Mn (0 K) by measurement -> cohesive energy 2.98 eV per atom
Nb (298 K) by measurement -> cohesive energy 7.5 eV per atom
Zn (P63/mmc, hcp, corrected for zero-point energy) by measurement -> cohesive energy 1.35 eV per atom
Li (sublimation energy) by measurement -> cohesive energy 1.67 eV per atom
Ni (Fm-3m, fcc) by measurement -> cohesive energy 4.45 eV per atom